Laboratory data

Experiments find that K (3p, relative to Fermi level, for K) has a core-level binding energy of 18.3 eV. Experiments find that YBa2Cu3O6.05 (tetragonal, 5p1/2, relative to Fermi level, for Ba) has a core-level binding energy of 15.8 eV.